Experimental results

When Sb2O3 (cubic, relative to 121Sb in SnO2, for Sb, 80 K) is measured, the isomer shift is -11 mm/s.

When Y2Fe14B (4c site, vs 57Co in Pd source, for Fe, 298 K) is measured, the isomer shift is -0.28 mm/s.

When (NH4)2SbCl5 (relative to SnO2 (or CaSnO3) source, source also at 80 K, for Sb, 80 K) is measured, the isomer shift is -15 mm/s.

Researchers measured CoSb3 (powder, relative to InSb at 4 K, for Sb, 4 K) and found that its isomer shift is -1.4 mm/s.

When CsSb4F13 (relative to InSb, for Sb) is measured, the isomer shift is -5.9 mm/s.

When AuEr (against Pt source; phase with no quadrupole splitting listed, for Au, 4.2 K) is measured, the isomer shift is 7.1 mm/s.

When Fe0.7Si0.3 (powder, average over hyperfine field distribution, relative to alpha-Fe at room temperature, for Fe, 298 K) is measured, the isomer shift is 0.3 mm/s.

When Zn2TiO4 (inverse spinel, centre shift including second-order Doppler shift, relative to wurtzite ZnO, site 3 of 4, for Zn) is measured, the isomer shift is -0.021 mm/s.